Experimental results

When Ag (from measured elastic constants, elastic) is measured, the Debye temperature is 216 K.
Researchers measured SiO2 (low quartz, average from Debye fit to heat capacity, 350-700 K, calorimetric, 350 to 700 K) and found that its Debye temperature is 1060 K.
Researchers measured ThNi3Al2 (polycrystal, calorimetric) and found that its Debye temperature is 394 K.
Researchers measured InSb (limit at 0 K, elastic) and found that its Debye temperature is 206 K.
Researchers measured Hg (solid, calorimetric, 0 K) and found that its Debye temperature is 76 K.
When (ZrO2)0.835(Y2O3)0.165 (Fm-3m, fluorite, Hill average from single-crystal constants, elastic, 298 K) is measured, the Debye temperature is 564 K.
When Rh (calorimetric, 1.8 to 4.2 K) is measured, the Debye temperature is 512 K.
Researchers measured Ba and found that its Debye temperature is 115 K.
Researchers measured NaI (calorimetric) and found that its Debye temperature is 165 K.
Researchers measured NaCl (from low-temperature heat capacity, calorimetric) and found that its Debye temperature is 308 K.
Researchers measured RbCl (Fm-3m, NaCl structure, low-temperature limit, elastic, 0 K) and found that its Debye temperature is 169 K.
When Hg (α) is measured, the Debye temperature is 79 K.
Researchers measured NH3 (solid, solid 15NH3, whole-molecule vibrations) and found that its Debye temperature is 241 K.
When Ge (fitted to heat capacity near half the Dulong-Petit value, calorimetric) is measured, the Debye temperature is 360 K.
Researchers measured As (rhombohedral, mean value) and found that its Debye temperature is 285 K.
Researchers measured K (Debye fit to heat capacity at T near Debye temperature, calorimetric) and found that its Debye temperature is 99 K.
When LaFe4Sb12 (Im-3, skutterudite, 99% dense, elastic, 298 K) is measured, the Debye temperature is 315 K.
When Ru (hcp) is measured, the Debye temperature is 600 K.
When Si is measured, the Debye temperature is 630 K.
When Fe (calorimetric) is measured, the Debye temperature is 432 K.
When Na (from specific heat between half and 1.5 times theta, calorimetric) is measured, the Debye temperature is 160 K.
Researchers measured H2 (solid, para-hydrogen, low-temperature limit, calorimetric) and found that its Debye temperature is 122 K.
When Hg (solid, calorimetric, 31 to 232 K) is measured, the Debye temperature is 97 K.
Researchers measured Ti0.5Pd0.36Fe0.14 (martensite, calorimetric) and found that its Debye temperature is 262 K.